Laboratory data

- CdS (film, direct, chemical bath [S]/[Cd] = 3, Tauc plot): optical gap (lab-measured) 2.42 eV
- YbB12 (Kondo insulator gap, approximate value, optical conductivity): optical gap (lab-measured) 0.04 eV
- In0.24Ga0.76N (film, absorption edge of solar cell, optical absorption): optical gap (lab-measured) 2.29 eV
- Ti0.997V0.003O2 (I41/amd, powder, anatase, 0.3 at% V-doped, nominal, UV-Vis diffuse reflectance): optical gap (lab-measured) 3.05 eV
- BaTiO3 (P4mm, tetragonal, approximate, edge near 410 nm, optical absorption edge): optical gap (lab-measured) 3.0 eV
- CdSe (direct): optical gap (lab-measured) 1.7 eV
- TiO2 (P42/mnm, rutile, absorption edge and photoconduction threshold, optical absorption edge): optical gap (lab-measured) 3.05 eV
- Fe2O3 (R-3c, film, hematite, nanorod array film on FTO, annealed at 500 C, exponent 0.5 (indirect) Tauc fit, Tauc plot): optical gap (lab-measured) 2.03 eV
- SrLiAl3N4: optical gap (lab-measured) 4.7 eV
- SnO2 (film, indirect, sprayed film, absorption edge plot): optical gap (lab-measured) 3.2 eV
- Ga2Te3 (optical, 300 K): optical gap (lab-measured) 1.35 eV
- ZnO (film, PLD film on quartz, UV-VIS/NIR absorption): optical gap (lab-measured) 3.2 eV
- NdFeO3 (orthorhombic): optical gap (lab-measured) 2.06 eV
- C60 (film, fullerite, as deposited, largely amorphous, PDS): optical gap (lab-measured) 1.66 eV
- In2O3 (Ia-3, film, 1.1e+21 carriers per cm³, bixbyite, Sn-doped (ITO), 5% Sn/In in spray solution, includes 0.5 eV Moss-Burstein shift, optical absorption extrapolation): optical gap (lab-measured) 4.2 eV
- BiOCl (powder, tetragonal, direct, hydrothermal irregular plates exposing (010), UV-vis diffuse reflectance): optical gap (lab-measured) 3.36 eV
- CdO (film, direct, chemical bath film annealed at 200 C, Tauc plot): optical gap (lab-measured) 2.03 eV
- CdS (powder, commercial powder, UV-Vis diffuse reflectance): optical gap (lab-measured) 2.25 eV
- CdS (film, direct, as deposited, chemical bath pH 10.2, optical transmission): optical gap (lab-measured) 2.43 eV
- Cd2PbO4 (amorphous): optical gap (lab-measured) 1.8 eV
- CdSn3Te4 (film, rock salt, direct, optical transmittance): optical gap (lab-measured) 0.8 eV
- ZnO (film, wurtzite, direct, film on glass deposited at 450 °C, optical transmittance fit): optical gap (lab-measured) 3.26 eV
- CuGa0.5Fe0.5O2 (film, delafossite, direct): optical gap (lab-measured) 3.4 eV
- Ga2O3 (film, ε, direct transition assumed, HVPE film on (0001) AlN, optical transmittance): optical gap (lab-measured) 4.9 eV
- CuInTe2 (300 K): optical gap (lab-measured) 1.06 eV
- Ga2O3 (amorphous, film, approximate, ALD film written GaOx, 3-50 nm thick): optical gap (lab-measured) 4.8 eV
- Na0.76K0.04Ba0.2Nb0.8Ti0.2O3 (ceramic, UV-visible): optical gap (lab-measured) 3.39 eV
- ZnO (film, deposited at room temperature, annealed at 800 C, spectroscopic ellipsometry): optical gap (lab-measured) 3.24 eV
- CuTeBr (spectral reflectance, 298 K): optical gap (lab-measured) 1.4 eV
- Ca2Ge7O16 (P-4b2, powder, diffuse reflectance): optical gap (lab-measured) 5.5 eV
- B (average of crystal and film half-sensitivity wavelengths, photoconductivity spectral response, 298 K): optical gap (lab-measured) 1.28 eV
- V2O5 (film, orthorhombic, direct forbidden fit, pulsed laser deposited at 220 °C, traces of lower vanadium oxides, transmission Tauc plot): optical gap (lab-measured) 2.53 eV